- LaB6 ((001) face, 4d3/2, relative to Fermi level, for La): core-level binding energy (measured) 107 eV
- La0.70Sr0.30CrO3 (2p3/2, Cr3+ component, C 1s at 284.8 eV, for Cr): core-level binding energy (measured) 575.9 eV
- YBa2Cu3O7 (2p3/2 (L3), for Cu): core-level binding energy (measured) 932.8 eV
- C (graphite, 1s, for C): core-level binding energy (measured) 284.5 eV
- Cr2O3 (2p3/2, referenced to adventitious C 1s = 284.6 eV, for Cr): core-level binding energy (measured) 576.3 eV
- Ba3(VO4)2 (powder, V 2p1/2, for V): core-level binding energy (measured) 524 eV
- GaAs (3d, for As): core-level binding energy (measured) 40.7 eV
- Gd2O3 (O 1s, average of database entries, for O): core-level binding energy (measured) 531.1 eV
- NaF (2p, relative to vacuum, charging corrected, for Na): core-level binding energy (measured) 35.5 eV
- C3N4 (powder, graphitic, N 1s, three-coordinate N in N-(C)3, nanosheets, for N): core-level binding energy (measured) 400.1 eV
- PbI2 (film, Pb 4f7/2, film on nanocrystalline NiO, for Pb): core-level binding energy (measured) 138.2 eV
- TeO3 (3d5/2, for Te): core-level binding energy (measured) 576.8 eV
- Ga2Te3 (2p3/2, for Ga): core-level binding energy (measured) 1117.8 eV
- AgF (3d5/2, for Ag): core-level binding energy (measured) 367.7 eV
- CoO (film, 2p3/2, thin interfacial oxide in Au/Co/MgO, Au 4f7/2 at 84 eV, for Co): core-level binding energy (measured) 779.84 eV
- Pd0.402Ag0.598 (3d5/2, for Ag): core-level binding energy (measured) 367.6 eV
- KAsF6 (3d, for As): core-level binding energy (measured) 47.9 eV
- (In0.95Fe0.05)2O3 (film, 2p3/2, film grown at low oxygen pressure, mixed Fe2+ and Fe3+, for Fe): core-level binding energy (measured) 710.4 eV
- HgS (4f5/2, ref Fermi level, for Hg): core-level binding energy (measured) 104.61 eV
- BaTi0.96Co0.04O3 (Pm-3m, ceramic, cubic, 3d5/2, for Ba): core-level binding energy (measured) 780.24 eV
- CoO (2p3/2, for Co): core-level binding energy (measured) 780.4 eV
- Li (1s, relative to Fermi level, for Li): core-level binding energy (measured) 54.3 eV
- Ni (film, 2p3/2, brush-plated, for Ni): core-level binding energy (measured) 851.83 eV
- CdS (film, 2p, chemical bath film annealed in air, for S): core-level binding energy (measured) 162 eV
- Zn3P2 (2p, C 1s reference at 285 eV, for P): core-level binding energy (measured) 128.9 eV
- ZrCr2 (2p3/2, relative to Fermi level, for Cr): core-level binding energy (measured) 573.9 eV
- Fe3O4 (magnetite, 2p3/2, Fe3+ component, for Fe): core-level binding energy (measured) 711.3 eV
- Sb (3d5/2, relative to valence band top, for Sb): core-level binding energy (measured) 528.2 eV
- Pd (M3 (3p3/2), for Pd): core-level binding energy (measured) 531 eV
- TiN (Ti 2p line, for Ti): core-level binding energy (measured) 455.8 eV
- La (3p1/2, for La): core-level binding energy (measured) 1209 eV
- Pb (4f5/2, for Pb): core-level binding energy (measured) 141 eV